{"formula": "Tb2CoMnO6 (double perovskite)", "source": "experimental", "monoclinic angle β [°]": 90.01}
{"formula": "La0.7Tb0.3NbO4 (powder, monoclinic)", "source": "experimental", "monoclinic angle β [°]": 94.103}
{"formula": "Cu5V2O10", "source": "experimental", "monoclinic angle β [°]": 108.09}
{"formula": "SeCl4 (β)", "source": "experimental", "monoclinic angle β [°]": 116.95}
{"formula": "(PbS)1.18(TiS2)2 (monoclinic misfit layer, TiS2 sublattice)", "source": "experimental", "monoclinic angle β [°]": 93.6}
{"formula": "BaSi2O5(H2O)3 (krauskopfite)", "source": "experimental", "monoclinic angle β [°]": 94.5}
{"formula": "Er2S3 (δ)", "source": "experimental", "monoclinic angle β [°]": 98.67}
{"formula": "Na2PbF6 (Na2SnF6 type)", "source": "experimental", "monoclinic angle β [°]": 116.4}
{"formula": "Li4ZrO4 (monoclinic)", "source": "experimental", "monoclinic angle β [°]": 100.25}
{"formula": "Sn8.65Pb0.35Bi4Se15 (monoclinic)", "source": "experimental", "monoclinic angle β [°]": 95.92}
{"formula": "ZnAl2(PO4)2(OH)2(H2O)3 (kleemanite)", "source": "experimental", "monoclinic angle β [°]": 110}
{"formula": "KGaGeS4 (monoclinic, 115 K)", "source": "experimental", "monoclinic angle β [°]": 111.95}
{"formula": "K4Ti3S14 (113 K)", "source": "experimental", "monoclinic angle β [°]": 112.2}
{"formula": "RbAuCl4", "source": "experimental", "monoclinic angle β [°]": 120.05}
{"formula": "MoO3(H2O)0.5 (monoclinic)", "source": "experimental", "monoclinic angle β [°]": 102.4}
{"formula": "LiB5H2O9 (P21/a setting, 293 K)", "source": "experimental", "monoclinic angle β [°]": 91.47}
{"formula": "Ba(IO3)2(H2O)", "source": "experimental", "monoclinic angle β [°]": 92.1}
{"formula": "Na2CO3(H2O)10 (natron)", "source": "experimental", "monoclinic angle β [°]": 121.4}
{"formula": "MgNd2TiO6 (powder, monoclinic perovskite)", "source": "experimental", "monoclinic angle β [°]": 90.01}
{"formula": "MnB4 (monoclinic)", "source": "experimental", "monoclinic angle β [°]": 122.71}
{"formula": "Pb4(SO4)(CO3)2(OH)2 (leadhillite)", "source": "experimental", "monoclinic angle β [°]": 90.5}
{"formula": "Gd(OH)2NO3", "source": "experimental", "monoclinic angle β [°]": 96.95}
{"formula": "Al(OH)3 (gibbsite)", "source": "experimental", "monoclinic angle β [°]": 94.607}
{"formula": "W18O49 (long-term heating in vacuo)", "source": "experimental", "monoclinic angle β [°]": 115.2}